Laboratory data

- Sm2.88S4 (I-43d, Th3P4 type): unit cell (measured) a = 8.501 Å
- Pb3Te(Zn2Ge)Ge2O14 (trigonal): unit cell (measured) a = 8.519 Å, c = 5.123 Å